composition & method & magnetic order \\
\hline
Ba5Co5FO13 (10H) & experiment & antiferromagnetic \\
Mn4N (perovskite type) & experiment & ferrimagnetic \\
BiFeO3 (G-type, weak ferromagnetism from spin canting) & experiment & antiferromagnetic \\
PbCrO3 (Pm-3m, cubic perovskite, G-type) & experiment & antiferromagnetic \\
EuZn2 (Imma, KHg2 type) & experiment & antiferromagnetic \\
Mn2P & experiment & antiferromagnetic \\
Ca2Ru0.97Mn0.03O4 (zero applied current) & experiment & antiferromagnetic \\
Ce2Zn3(NO3)12(H2O)24 (trigonal) & experiment & antiferromagnetic \\
KFeF3 (Pm-3m) & experiment & antiferromagnetic \\
Sc2CoIr5B2 & experiment & ferromagnetic \\
TbOOH (P21/m, monoclinic) & experiment & antiferromagnetic \\
FePS3 (zigzag in layer) & experiment & antiferromagnetic \\
Yb3Pt4 (zero field, ordering vector q = 0) & experiment & antiferromagnetic \\
CeAl3 (single crystals only, polycrystals long considered non-magnetic) & experiment & antiferromagnetic \\
Fe2O3 (R-3c, α (hematite, corundum structure), below the Morin transition at 263 K) & experiment & antiferromagnetic \\
YFe2O4 (stoichiometric) & experiment & antiferromagnetic \\
Er3Al2 & experiment & antiferromagnetic \\
YbScO3 (orthorhombic, metastable phase) & experiment & antiferromagnetic \\
Fe2SiO4 (fayalite) & experiment & antiferromagnetic \\
ErFeO3 (Pnma, orthorhombic perovskite, G-type Fe order, canted with weak ferromagnetic moment) & experiment & antiferromagnetic \\
K4(AlSiO4)3 (sodalite) & experiment & antiferromagnetic \\
CuCl2(H2O)2 (slight canting of moments toward c axis) & experiment & antiferromagnetic \\
PuSb2 (Cmce, LaSb2 type) & experiment & antiferromagnetic \\
HoCu3Fe4O12 (Pn-3, A-site-ordered quadruple perovskite) & experiment & ferrimagnetic \\
YBa2(Cu0.91Fe0.09)3O6.1 (powder, tetragonal, quenched, nonsuperconducting) & experiment & antiferromagnetic \\
ZrFe1.98Al0.02 (Fd-3m, C15 (MgCu2 type)) & experiment & ferromagnetic \\
NdV2Al20 & experiment & ferromagnetic \\
UCuAs2 & experiment & ferromagnetic \\
Fe2Hf (mixture of C14 and C15) & experiment & ferromagnetic \\
TmTiO3 (collinear) & experiment & ferrimagnetic \\
EuCu2 & experiment & antiferromagnetic \\
FeOOH (δ' (feroxyhite)) & experiment & ferrimagnetic \\